{"formula": "Cs (3d3/2, relative to vacuum level, for Cs)", "source": "measured", "core-level binding energy [eV]": 742.9}
{"formula": "Pa (4d5/2, for Pa)", "source": "measured", "core-level binding energy [eV]": 708}
{"formula": "In (4d5/2, for In)", "source": "measured", "core-level binding energy [eV]": 16}
{"formula": "HgS (red, 2p1/2, ref Au 4f7/2 84.0 eV, for S)", "source": "measured", "core-level binding energy [eV]": 162.7}
{"formula": "Na2MoO4 (1s, C 1s = 285.0 eV reference, for O)", "source": "measured", "core-level binding energy [eV]": 530}
{"formula": "Ba2PrBiO6 (polycrystal, Pr 3d, main Pr3+ peak, approximate, for Pr)", "source": "measured", "core-level binding energy [eV]": 933}
{"formula": "VC (2p, for V)", "source": "measured", "core-level binding energy [eV]": 512.8}
{"formula": "LiNi0.65Co0.15Mn0.2O2 (R-3m, 2p3/2, Ni3+ component, for Ni)", "source": "measured", "core-level binding energy [eV]": 855.1}
{"formula": "MoSe2 (powder, hexagonal, Mo 3d3/2, C 1s reference 284.8 eV, for Mo)", "source": "measured", "core-level binding energy [eV]": 231.5}
{"formula": "W (4f7/2, minor W phase in exfoliated WS2, for W)", "source": "measured", "core-level binding energy [eV]": 31.8}
{"formula": "LiFePO4 (Pnma, powder, olivine, 2p3/2, carbon-coated, 1.2577% Al impurity, for Fe)", "source": "measured", "core-level binding energy [eV]": 710.5}
{"formula": "Re (4s1/2, for Re)", "source": "measured", "core-level binding energy [eV]": 625}
{"formula": "InAs ((100) face, 4d, relative to valence band maximum, for In)", "source": "measured", "core-level binding energy [eV]": 17.38}
{"formula": "LaH2.48 (5p3/2, for La)", "source": "measured", "core-level binding energy [eV]": 18.5}
{"formula": "Al2O3 (α, Al 2p, for Al)", "source": "measured", "core-level binding energy [eV]": 73.9}
{"formula": "Ag (3p3/2, for Ag)", "source": "measured", "core-level binding energy [eV]": 573}
{"formula": "Gd (3p1/2, for Gd)", "source": "measured", "core-level binding energy [eV]": 1688}
{"formula": "TiO2 (powder, O 1s, O-Ti component, carbon-doped, mainly anatase with some rutile, for O)", "source": "measured", "core-level binding energy [eV]": 529.2}
{"formula": "CsPbBr3 (film, 3d3/2, for Br)", "source": "measured", "core-level binding energy [eV]": 69.3}
{"formula": "Pd (4s1/2, for Pd)", "source": "measured", "core-level binding energy [eV]": 86}
{"formula": "FeS1.6Se0.4 (powder, 2p3/2, bulk disulfide, for S)", "source": "measured", "core-level binding energy [eV]": 162.7}
{"formula": "B2O (tetragonal, 1s, higher of two components, for B)", "source": "measured", "core-level binding energy [eV]": 188.62}
{"formula": "CaCO3 (powder, calcite, 2p1/2, iron-stained marble, C 1s at 285.0 eV, for Ca)", "source": "measured", "core-level binding energy [eV]": 351.4}
{"formula": "SnO2 (film, 1s, lattice oxygen, for O)", "source": "measured", "core-level binding energy [eV]": 531.4}